Values from experiment

Q: What spin-orbit splitting of the valence band has been measured for GaAs (zincblende)?
A: 0.33 eV.

Q: What spin-orbit splitting of the valence band has been measured for Ne (solid)?
A: 0.09 eV.

Q: What spin-orbit splitting of the valence band has been measured for GaAs (F-43m, zincblende, low temperature)?
A: 0.34 eV.

Q: What spin-orbit splitting of the valence band has been measured for CdSnP2 (I-42d, 300 K)?
A: 0.1 eV.

Q: What spin-orbit splitting of the valence band has been measured for CdS (F-43m, zinc blende, at liquid nitrogen or helium temperature)?
A: 0.06 eV.

Task: give the experimental result for GaP (F-43m, zincblende).
Answer: spin-orbit splitting of the valence band 0.082 eV

Task: give the experimental result for Ge (300 K).
Answer: spin-orbit splitting of the valence band 0.3 eV